Measurements on GaN (with AlN) yield a size of the valence band offset of 0.7 eV.
By experiment, one obtains for GaAs (n-type AlGaAs on semi-insulating GaAs, with Al0.5Ga0.5As) a size of the valence band offset of 0.35 eV.
By experiment, one obtains for Al2O3 (film, sputtered Al2O3, type II, with Ga2O3, Al2O3's edge is higher) a size of the valence band offset of 0.86 eV.
By experiment, one obtains for GaN (listed as GaN/AlN, c-sapphire substrate, with AlN) a size of the valence band offset of 0.6 eV.
Measurements on AlAs (with GaAs) yield a size of the valence band offset of 0.45 eV.
By experiment, one obtains for Ga2O3 (β, with CuI) a size of the valence band offset of 0.25 eV.
By experiment, one obtains for CdS (CdS(0001) film on WSe2(0001), with WSe2, WSe2's edge is higher) a size of the valence band offset of 0.6 eV.